Ta (polycrystal) was studied experimentally, and its shear modulus equals 62.2 GPa.
As measured, Al2O3 (polycrystal average from single-crystal values, 298 K) is found to have a shear modulus of 163 GPa.
As measured, Cu (Fm-3m, fcc, 300 K) is found to have a shear modulus of 42.1 GPa.
Mn (α, cubic) was studied experimentally, and its shear modulus equals 78 GPa.
TiC (polycrystal, cubic, isotropic average from single-crystal data, 293 K) was studied experimentally, and its shear modulus equals 182 GPa.
As measured, Pd80Si20 (amorphous, 298 K) is found to have a shear modulus of 28.2 GPa.
As measured, Sm0.91Y0.09S (Fm-3m, NaCl type, along [100]) is found to have a shear modulus of 28 GPa.
As measured, MnO (manganosite, Hill average from single-crystal moduli, 298 K) is found to have a shear modulus of 68.1 GPa.
As measured, BN (cubic) is found to have a shear modulus of 409 GPa.
MgCO3 (magnesite) was studied experimentally, and its shear modulus equals 68 GPa.
As measured, ZnS (F-43m, sphalerite, 298 K) is found to have a shear modulus of 31.5 GPa.
As measured, (BiS)1.2(TiS2)2 (polycrystal, textured, intralayer shear, from faster transverse mode, in the basal plane) is found to have a shear modulus of 13 GPa.
As measured, MgO(Al2O3)3.5 (spinel, 298 K) is found to have a shear modulus of 114.7 GPa.
As measured, Zn (polycrystal, hexagonal) is found to have a shear modulus of 36.3 GPa.
As measured, BeO (ceramic, α, 99% BeO ceramic, density 2.90 g/cm3) is found to have a shear modulus of 138 GPa.
As measured, SiO2 (P42/mnm, stishovite, Hill average from single-crystal constants, 298 K) is found to have a shear modulus of 235.1 GPa.